Values from experiment

formula & method & unit cell \\
\hline
Ba2In1.5Co0.5O5 (Pm-3m, powder, cubic perovskite) & experiment & a = 4.23 Å \\
K2B4O7 (triclinic) & experiment & c = 10.38 Å \\
LiFe0.5Mn0.5O2 (Fm-3m, disordered NaCl type) & experiment & a = 4.18 Å \\
V2O5 (orthorhombic) & experiment & a = 11.5 Å, b = 3.6 Å, c = 4.4 Å \\
LuB4 (tetragonal) & experiment & a = 6.98 Å \\
Ta3AlC2 (MAX phase) & experiment & a = 3.09 Å, c = 19.15 Å \\
PbBiO2Cl (perite) & experiment & a = 5.63 Å, b = 5.58 Å, c = 12.43 Å \\
Fe2O3 (γ (maghemite)) & experiment & a = 8.33 Å \\
Sn3Pb6Sb3FeS16 (potosiite, pseudo-hexagonal subcell, triclinic) & experiment & a = 6.25 Å \\
VC (Fm-3m, NaCl type) & experiment & a = 4.15 Å \\
Sn2.53Mo15S19 (hexagonal) & experiment & a = 9.33 Å, c = 18.73 Å \\
Mg (P63/mmc, hcp, 298 K) & experiment & a = 3.21 Å, c = 5.21 Å \\